Measured properties

According to lab measurements, Ag (fcc, high-angle grain boundary) has a grain-boundary energy of 0.375 J/m².